| formula | Vickers hardness [GPa], experimental |
|---|---|
| GaAs ((100) face, 50 g load) | 6.9 |
| SiC (abrasive) | 27 |
| Y3Al5O12 (ceramic) | 15 |
| BN (ceramic, α, micro-hardness) | 0.1 |